Mn3O4 (I41/amd, at 671 nm, hausmannite, natural, Batesville sample, along c) was studied experimentally, and its refractive index equals 2.15.